{"formula": "SiO2 (amorphous, commercial silica glass, for Na, 443 to 523 K)", "source": "lab-measured", "activation energy of diffusion [kcal/mol]": 28}
{"formula": "NbC (reactive diffusion forming the carbide, for C, 1973 to 2573 K)", "source": "lab-measured", "activation energy of diffusion [kcal/mol]": 88}
{"formula": "Ti (polycrystal, β, second of two listed Arrhenius terms, for Nb, 1273 to 1873 K)", "source": "lab-measured", "activation energy of diffusion [kcal/mol]": 73}
{"formula": "Co0.938Ni0.062 (for Ni, 1486 to 1641 K)", "source": "lab-measured", "activation energy of diffusion [kcal/mol]": 72}
{"formula": "Zr (Im-3m, polycrystal, β, first of two Arrhenius terms, for Ce, 1153 to 1873 K)", "source": "lab-measured", "activation energy of diffusion [kcal/mol]": 41}
{"formula": "Pr (Im-3m, polycrystal, bcc, for Zn, 1095 to 1195 K)", "source": "lab-measured", "activation energy of diffusion [kcal/mol]": 27}
{"formula": "Cu (for Mn)", "source": "lab-measured", "activation energy of diffusion [kcal/mol]": 44}
{"formula": "Cu (for Ge, 926 to 1288 K)", "source": "lab-measured", "activation energy of diffusion [kcal/mol]": 45}
{"formula": "Cu0.92Al0.08 (for Al, 973 to 1173 K)", "source": "lab-measured", "activation energy of diffusion [kcal/mol]": 40}
{"formula": "SiO2 (amorphous, film, silica glass, for Ar, 917 to 1178 K)", "source": "lab-measured", "activation energy of diffusion [kcal/mol]": 29}
{"formula": "Co (chemical diffusion, 0-15.2 at% Cr, for Cr, 1273 to 1573 K)", "source": "lab-measured", "activation energy of diffusion [kcal/mol]": 61}
{"formula": "Ni (chemical diffusion, 0-4 at.% Mn, for Mn, 1373 to 1573 K)", "source": "lab-measured", "activation energy of diffusion [kcal/mol]": 67}
{"formula": "Fe0.9957Mn0.0043 (polycrystal, fcc, for Ni)", "source": "lab-measured", "activation energy of diffusion [kcal/mol]": 67}
{"formula": "Co (polycrystal, γ, for Fe, 1223 to 1643 K)", "source": "lab-measured", "activation energy of diffusion [kcal/mol]": 60}
{"formula": "Fe (Im-3m, alpha, chemical diffusion, 1.9-3.6 at% Mo, for Mo, 1203 to 1533 K)", "source": "lab-measured", "activation energy of diffusion [kcal/mol]": 58}
{"formula": "Ni (Fm-3m, polycrystal, fcc, for Ni, 1315 to 1677 K)", "source": "lab-measured", "activation energy of diffusion [kcal/mol]": 68}